Experimental results

compound	magnetic order (lab-measured)
Tb2O3	antiferromagnetic
Cr2BeO4 (cycloidal spiral)	antiferromagnetic
CeCu2Si2 (I4/mmm, ThCr2Si2 type, A-type, slight Si excess, incommensurate spin-density wave)	antiferromagnetic
CoO (fcc magnetic-ion lattice)	antiferromagnetic